{"formula": "Co3(AsO4)2(H2O)8 (at 589 nm, erythrite, anisotropic crystal)", "source": "measured", "refractive index": 1.7}